compound, source, heat capacity [J/(mol K)]
VO (298.15 K), measured, 45.5
Co (hcp), measured, 24.8
LiF, measured, 42.02
"CaFeSi2O6 (C2/c, hedenbergite, 298 K)", measured, 175.3